| formula | heat of fusion [kJ/mol], lab-measured |
|---|---|
| XeF4 (solid, at triple point) | 16.3 |
| H3PO4 | 13.4 |
| PbF2 | 14.7 |
| Li2BeF4 (hexagonal) | 43.9 |
| Na2SO4 | 23.6 |
| NaI | 22.2 |
| Ar (solid) | 1.1 |
| CuCN | 12.6 |
| InSb | 47.7 |
| K (Im-3m, bcc) | 2.38 |
| LiBr | 18 |
| Eu | 8.36 |
| I2 | 15.8 |
| RbI | 22.04 |
| Ca | 8.8 |
| WOCl4 (tetragonal) | 33.5 |